[experimental] LiAlSi2O6 (spodumene, natural gem mineral): birefringence = 0.015